Values from experiment

Ne (solid, heat of sublimation) | experimental | cohesive energy 0.02 eV per atom
Mo (0 K) | experimental | cohesive energy 6.81 eV per atom
Ag (corrected to 0 K, 0 K) | experimental | cohesive energy 2.94 eV per atom
Br (solid) | experimental | cohesive energy 1.22 eV per atom
Si (Fd-3m, diamond, 0 K) | experimental | cohesive energy 4.66 eV per atom
I (orthorhombic, standard enthalpy of atomisation) | experimental | cohesive energy 1.105 eV per atom
PuC0.8 (cubic, atomization energy from thermochemical data at 298 K, 298 K) | experimental | cohesive energy 5.59 eV per atom
Kr (solid) | experimental | cohesive energy 0.12 eV per atom
CdS | experimental | cohesive energy 2.84 eV per atom
Np | experimental | cohesive energy 4.55 eV per atom
ThB6 (cubic, atomization energy from thermochemical data at 298 K, 298 K) | experimental | cohesive energy 6.26 eV per atom
LiCl (Fm-3m, NaCl structure) | experimental | cohesive energy 3.56 eV per atom
Cr (Im-3m, bcc) | experimental | cohesive energy 4.1 eV per atom
Al (fcc) | experimental | cohesive energy 3.39 eV per atom
Co (heat of atomization) | experimental | cohesive energy 4.44 eV per atom